[experimental] Ca (2p1/2, for Ca): core-level binding energy = 349.7 eV
[experimental] ZrV2H5.1 (3d5/2, relative to Fermi level, for Zr): core-level binding energy = 179.8 eV
[experimental] Si (2p, bulk value, for Si): core-level binding energy = 99.2 eV
[experimental] Cd(OH)2 (film, O 1s, sputter-cleaned, partially transformed into CdO, for O): core-level binding energy = 531.3 eV
[experimental] HgF2 (Hg 5d, second signal, ionization energy corrected for charging, for Hg): core-level binding energy = 15.7 eV
[experimental] NaSCN (Na 1s, for Na): core-level binding energy = 1071.1 eV
[experimental] Ru (Ru 3p3/2, for Ru): core-level binding energy = 461.1 eV
[experimental] CuS (2p3/2, higher-energy of two Cu components, for Cu): core-level binding energy = 932.45 eV